Experimental results

InN (P63mc, film, 1.2e+18 carriers per cm³, wurtzite, n-type, absorption edge at Fermi wave vector, includes Burstein-Moss shift, spectroscopic ellipsometry, in the basal plane) was studied experimentally, and its optical gap equals 0.68 eV.
In2S3 (β, direct, 300 K) was studied experimentally, and its optical gap equals 2.03 eV.
Li0.5Fe2.5O4 (film, spinel, absorption edge, (111) epitaxial film on Al2O3 (0001)) was studied experimentally, and its optical gap equals 2.4 eV.
As measured, Ta2O5 (film, annealed, spectroscopic ellipsometry) is found to have an optical gap of 4.3 eV.
As measured, TiO2 (I41/amd, anatase, anatase component of a mixed-phase sample, diffuse reflectance derivative fitting) is found to have an optical gap of 3.34 eV.
As measured, ZnO (film, direct, F-doped, sample ZnO:F(0.5), Burstein-Moss shifted, transmittance) is found to have an optical gap of 3.32 eV.
As measured, Zn2In2S5 (hexagonal, fundamental absorption edge, 300 K) is found to have an optical gap of 2.5 eV.
As measured, SiC (P63mc, 4H, excitonic band gap) is found to have an optical gap of 3.27 eV.
As measured, ZnIn2S4 (powder, hexagonal, Kubelka-Munk, exponent 1/2 plot; nanosheet microspheres, diffuse reflectance) is found to have an optical gap of 2.46 eV.
As measured, TiO2 (film, anatase, sol-gel, one layer, annealed at 600 C, nanocrystalline, partly porous) is found to have an optical gap of 3.74 eV.
NiO (Fm-3m, NaCl type, approximate, charge-transfer absorption edge) was studied experimentally, and its optical gap equals 4.0 eV.
Ga2O3 (film, sputtered at room temperature, optical transmittance and reflectance) was studied experimentally, and its optical gap equals 4.7 eV.
ZnO (P63mc, film, wurtzite, direct, pulsed laser deposited at 450 °C, 5 Hz, Tauc plot) was studied experimentally, and its optical gap equals 3.08 eV.
NiO (film, sputtered at 15.3% O2, annealed in oxygen at 500 C, optical transmission) was studied experimentally, and its optical gap equals 3.83 eV.
As measured, TiO2 (I41/amd, anatase, UV-vis DRS) is found to have an optical gap of 3.3 eV.
As2Se3 (amorphous, approximate) was studied experimentally, and its optical gap equals 1.75 eV.